Reported measurements

Measurements on LaAlO3 (film) yield a breakdown field of 4 MV/cm.
By experiment, one obtains for SiC (4H, 300 K) a breakdown field of 2.2 MV/cm.
Measurements on PbZr0.4Ti0.6O3 (film, 4 mol% Nb-doped, PLD film) yield a breakdown field of 1.87 MV/cm.
By experiment, one obtains for AlN (ceramic, hexagonal) a breakdown field of 0.15 MV/cm.
Measurements on KCl (along [100], 300 K) yield a breakdown field of 0.8 MV/cm.
Measurements on KI (along [100], 300 K) yield a breakdown field of 0.6 MV/cm.
By experiment, one obtains for Sc2O3 (film) a breakdown field of 5 MV/cm.
By experiment, one obtains for Si3N4 (amorphous, 300 K) a breakdown field of 9 MV/cm.
By experiment, one obtains for Ta2O5 (film) a breakdown field of 4 MV/cm.
Measurements on SiC (4H, along c, 298 K) yield a breakdown field of 2.8 MV/cm.
Measurements on KAl2(AlSi3O10)(OH)2 (muscovite, natural ruby mica) yield a breakdown field of 1.18 MV/cm.
By experiment, one obtains for SiO2 (amorphous, film) a breakdown field of 1.5 MV/cm.
Measurements on Si3N4 (amorphous, film, high-temperature CVD, representative value) yield a breakdown field of 10 MV/cm.
By experiment, one obtains for SiO2 (amorphous, film, CVD film deposited at 340-360 C on InP, 298 K) a breakdown field of 7.7 MV/cm.
Measurements on SiO2 (amorphous, fused silica, AC dielectric strength at 100 Hz) yield a breakdown field of 0.36 MV/cm.
Measurements on BN (P63/mmc, hexagonal, exfoliated HPHT crystal, controlled humidity, in the basal plane) yield a breakdown field of 3 MV/cm.